Experimental results

Experiment gives Ba5(PO4)3F (at 589 nm, in the basal plane) a refractive index of 1.669. Experiments find that Na3VO4(H2O)10 (at 671 nm) has a refractive index of 1.5244. Experiment gives SiO2 (at 515 nm, quartz) a refractive index of 1.552. Experiment gives CaMoO4 (at 643.85 nm, along c, 292.65 K) a refractive index of 1.9796. Experiments find that Ag3AsS3 (R3c, proustite, along c) has a refractive index of 2.711. Experiments find that SrFCl (at 589 nm, middle principal value) has a refractive index of 1.651. Experiment gives FePO4(H2O)2 (at 589 nm, strengite, least principal value) a refractive index of 1.708. Experiments find that KLaSiO4 (at 589 nm, hexagonal, along c) has a refractive index of 1.84.